formula & method & melting point [°C] \\
\hline
U4Sb3 (hexagonal, congruent) & experiment & 1800 \\
KCaCl3 (congruent) & experiment & 745 \\
YI3 (R-3, FeCl3 type) & experiment & 997 \\
BeB12 & experiment & 2300 \\
K1.25Pb3.50Bi7.25Se15 (monoclinic, congruent) & experiment & 685 \\
SiBr4 & experiment & 5 \\
PbCl2 & experiment & 497 \\
Na2NO3OH & experiment & 272 \\